Measurements on As2S3 (amorphous, 290 K) yield a transverse speed of sound of 1.49 km/s. By experiment, one obtains for SrCl2 (Fm-3m, fluorite, isotropic Hill average from single-crystal constants, 298 K) a transverse speed of sound of 2.173 km/s.